Reported measurements

## CdGa2Se4 (I-4, thiogallate type)
Experimental results
unit cell: c = 10.74 Å

## Si2S2Br4 (orthorhombic)
Experimental results
unit cell: a = 12.79 Å, b = 11.6 Å, c = 6.68 Å

## Eu2GeS4 (monoclinic)
Experimental results
unit cell: b = 8.15 Å

## Sr10(AsO4)6CO3 (P63/m, apatite)
Experimental results
unit cell: a = 10.21 Å, c = 7.39 Å

## InAs0.2P0.8
Experimental results
unit cell: a = 5.91 Å

## Pb2Bi2S5 (cosalite)
Experimental results
unit cell: b = 23.89 Å

## YRh5
Experimental results
unit cell: a = 5.14 Å, c = 4.29 Å

## Ce2S3 (I-43d, γ, Th3P4-defect structure)
Experimental results
unit cell: a = 8.63 Å

## Sr2GaSbO6 (tetragonal)
Experimental results
unit cell: a = 7.84 Å, c = 7.91 Å

## (NH4)Ga2Mn(PO4)3(H2O)2 (monoclinic)
Experimental results
unit cell: a = 13.54 Å, b = 10.23 Å, c = 8.89 Å

## In (tetragonal, face-centered conventional cell, 298 K)
Experimental results
unit cell: a = 4.59 Å, c = 4.94 Å

## Dy (α′ (orthorhombic), low-temperature phase, stable below 86 K)
Experimental results
unit cell: a = 3.6 Å, b = 6.18 Å, c = 5.68 Å

## Dy (orthorhombic, low-temperature phase, below 86 K)
Experimental results
unit cell: a = 3.6 Å, b = 6.18 Å, c = 5.68 Å

## Bi0.96Sm0.04Fe0.98Mn0.02O3 (film, Pnma, nominal composition, coexisting with R3c phase)
Experimental results
unit cell: a = 5.58 Å, b = 16.06 Å, c = 11.3 Å

## Ni50.6Mn28.8Ga20.6 (Fm-3m, polycrystal, L21 austenite, high-temperature austenite)
Experimental results
unit cell: a = 5.84 Å

## K5NdLi2F10 (orthorhombic)
Experimental results
unit cell: a = 20.65 Å, b = 7.78 Å, c = 6.9 Å